[lab-measured] AgAl11O17 (β-alumina, for Ag): activation energy of ionic conduction = 0.16 eV
[lab-measured] KI (low-temperature range, from ln(sigma) vs 1/T, 493 to 673 K): activation energy of ionic conduction = 0.8531 eV
[lab-measured] KH2PO4 (for H): activation energy of ionic conduction = 0.55 eV
[lab-measured] Ag3.32Mg1.32Al20.68O34 (β''-alumina, typical Mg-stabilised composition, for Ag): activation energy of ionic conduction = 0.19 eV
[lab-measured] Na2CuP1.5As0.5O7 (ceramic, total conductivity (grain plus grain boundary), from ln(sigma T), 88% dense, in air, for Na, 533 to 653 K): activation energy of ionic conduction = 0.6 eV
[lab-measured] Li2Si2O5 (amorphous, glass, for Li): activation energy of ionic conduction = 0.7 eV
[lab-measured] La1.54Sr0.46Ga3O7.27 (melilite, approximate, total conductivity, for O, 873 to 1273 K): activation energy of ionic conduction = 0.42 eV
[lab-measured] Ag7I4PO4 (for Ag): activation energy of ionic conduction = 0.16 eV
[lab-measured] Ag3SI (β, activation energy of motion, for Ag): activation energy of ionic conduction = 0.21 eV
[lab-measured] Na2SiO3 (amorphous, glass, dc conductivity, for Na): activation energy of ionic conduction = 0.64 eV
[lab-measured] BaTiO3 (perovskite, extrinsic, oxygen vacancies from acceptors, for O): activation energy of ionic conduction = 1.1 eV
[lab-measured] Na3.8Zr2(SiO4)2.8(PO4)0.2 (ceramic, NASICON-type, for Na): activation energy of ionic conduction = 0.24 eV
[lab-measured] GaBr3 (polycrystal, 353 to 373 K): activation energy of ionic conduction = 0.52 eV
[lab-measured] Li2.5Er0.5Zr0.5Cl6 (for Li): activation energy of ionic conduction = 0.37 eV
[lab-measured] KAg4I5 (polycrystal, 313 to 523 K): activation energy of ionic conduction = 0.13 eV
[lab-measured] Ce0.8Sm0.16Ca0.04O1.88 (ceramic, total conductivity in air, oxygen content nominal, for O, 873 to 1173 K): activation energy of ionic conduction = 0.8 eV
[lab-measured] Bi2Fe4O9 (mullite type, approximate, from modulus peak, mobile ion not identified, 473 to 1073 K): activation energy of ionic conduction = 1.3 eV
[lab-measured] Nd6Bi2Sr2Ge6O26 (ceramic, hexagonal apatite, for O): activation energy of ionic conduction = 1.31 eV
[lab-measured] Na3Zr2Si2PO12 (C2/c, NASICON, monoclinic, for Na, 295 K): activation energy of ionic conduction = 0.36 eV
[lab-measured] La0.91Ca0.09F2.91 (ceramic, LaF3 type solid solution, for F, 719 to 769 K): activation energy of ionic conduction = 0.22 eV
[lab-measured] Li3N (approximate value, for Li, in the basal plane): activation energy of ionic conduction = 0.3 eV
[lab-measured] BiO0.09F2.82 (for F): activation energy of ionic conduction = 0.39 eV
[lab-measured] CsNO3 (polycrystal, 543 to 663 K): activation energy of ionic conduction = 1.05 eV
[lab-measured] Ca10(PO4)6(OH)2 (ceramic, hydroxyapatite, from AC conductivity at relaxation peak maxima, 1-100 kHz; proton conduction suggested, for H): activation energy of ionic conduction = 0.78 eV
[lab-measured] NH4Cl (solid, extrinsic, proton migration, for H): activation energy of ionic conduction = 0.15 eV
[lab-measured] CsCl (polycrystal, α, from fit of sigma, 743 to 853 K): activation energy of ionic conduction = 0.95 eV
[lab-measured] Ce0.92Ca0.08O1.92 (ceramic, low-temperature range, from sigma*T, vacancies associated with Ca, for O, 573 to 873 K): activation energy of ionic conduction = 0.849 eV
[lab-measured] Ce0.887Y0.113O1.9435 (ceramic, from Arrhenius fit of sigma*T, for O): activation energy of ionic conduction = 0.87 eV
[lab-measured] Zr0.85Ca0.15O1.85 (from fit of sigma (not sigma T) to exp(-E/kT), for O): activation energy of ionic conduction = 1.26 eV
[lab-measured] PbSnF4 (polycrystal, β, below the inflection at 435-475 K, from σT Arrhenius plot, for F): activation energy of ionic conduction = 0.36 eV
[lab-measured] Cu3CS2 (from ln(sigma T) plot, for Cu, 250 to 450 K): activation energy of ionic conduction = 0.36 eV
[lab-measured] NaBr (high-temperature region): activation energy of ionic conduction = 1.908 eV